Reported measurements

- NaMnOHPO4(H2O)2 (at 589 nm, middle principal value): refractive index (lab-measured) 1.715
- Sb2O3 (at 589.6 nm, orthorhombic (valentinite), middle principal value): refractive index (lab-measured) 2.35
- Ca3(PO4)2 (at 589 nm, whitlockite, natural crystal, minor Fe, Mg, Mn for Ca, in the basal plane): refractive index (lab-measured) 1.629
- Ca2SiO4 (at 589 nm, β, monoclinic, greatest principal value): refractive index (lab-measured) 1.73
- GaAs (at 1150 nm): refractive index (lab-measured) 3.44
- BeAl2O4 (at 589 nm, chrysoberyl): refractive index (lab-measured) 1.75
- LiTaO3 (at 632.8 nm, congruent Li/Ta=0.946, in the basal plane): refractive index (lab-measured) 2.176
- Fe3O4 (at 589 nm, magnetite): refractive index (lab-measured) 2.42
- Zn2(AsO4)(OH)(H2O) (P21/c, at 589 nm, legrandite, least principal value): refractive index (lab-measured) 1.702
- ZnSe (at 8000 nm): refractive index (lab-measured) 2.416
- CaCl2 (at 589 nm, middle principal value): refractive index (lab-measured) 1.605
- MgSO4(H2O) (at 589 nm, kieserite, least principal value): refractive index (lab-measured) 1.518